{"formula": "NaI (high-temperature interstitial mechanism, for Cu)", "source": "measured", "activation energy of diffusion [eV]": 0.545}
{"formula": "Si (for Yb, 1220 to 1370 K)", "source": "measured", "activation energy of diffusion [eV]": 0.95}
{"formula": "InSb (lower Zn concentration, D0 5.3e7 cm2/s, for Zn)", "source": "measured", "activation energy of diffusion [eV]": 2.61}
{"formula": "Tl (cubic, for Tl)", "source": "measured", "activation energy of diffusion [eV]": 0.86729}